CuSO4 (Pnma, for Cu, 4.2 K) by measurement -> ordered moment 0.83 μB
CeMg3 (powder, for Ce, 2 K) by measurement -> ordered moment 0.59 μB
V2O3 (monoclinic, antiferromagnetic phase, for V) by measurement -> ordered moment 1.25 μB
MnO (AF rB1 (rhombohedrally distorted B1), for Mn) by measurement -> ordered moment 4.45 μB